Laboratory data

formula & method & optical gap [eV] \\
\hline
HfO2 (film, sputtered film, spectroscopic ellipsometry) & experiment & 5.31 \\